When K2IrCl6 (Fm-3m, antifluorite) is measured, the Néel temperature is 3.05 K.
Researchers measured Nd3Ga5O12 and found that its Néel temperature is 0.516 K.
When GdBa2Cu3O6.9 (rare-earth ordering, oxygen-rich, oxygen deficiency about 0.1) is measured, the Néel temperature is 2.25 K.
Researchers measured ErFeO3 (distorted perovskite) and found that its Néel temperature is 636 K.
Researchers measured GdCrO3 (perovskite) and found that its Néel temperature is 170 K.
Researchers measured Cr2O3 (α) and found that its Néel temperature is 310 K.
Researchers measured Ba2CoGe2O7 (P-421m, melilite) and found that its Néel temperature is 6.7 K.
When FeCl3 is measured, the Néel temperature is 8.83 K.
Researchers measured Eu3O4 and found that its Néel temperature is 6.2 K.
Researchers measured ErFeO3 and found that its Néel temperature is 620 K.
Researchers measured CoCs3Cl5 and found that its Néel temperature is 0.5 K.
When HoGa2 (P6/mmm, AlB2 type) is measured, the Néel temperature is 8 K.
Researchers measured FeO (Fm-3m, rock-salt) and found that its Néel temperature is 183 K.
When SrLaFeO4 (perovskite) is measured, the Néel temperature is 351 K.
When Mn is measured, the Néel temperature is 103.15 K.
When TbVO3 (distorted perovskite, ordering of Tb sublattice) is measured, the Néel temperature is 10.4 K.
Researchers measured FeGe (P213, B20, bulk, helimagnetic ordering temperature) and found that its Néel temperature is 278 K.
Researchers measured NdFeO3 (perovskite, Fe sublattice ordering, slightly canted) and found that its Néel temperature is 693 K.
When DyBi is measured, the Néel temperature is 12 K.
Researchers measured V2O3 and found that its Néel temperature is 173 K.
When Sr2MnMoO6 (B-site ordered perovskite) is measured, the Néel temperature is 12 K.
Researchers measured La2CuO4 (approximate, sensitive to oxygen stoichiometry) and found that its Néel temperature is 250 K.
Researchers measured La0.35Ca0.65MnO3 and found that its Néel temperature is 160 K.
When CeB6 (Pm-3m, CaB6 type) is measured, the Néel temperature is 2.4 K.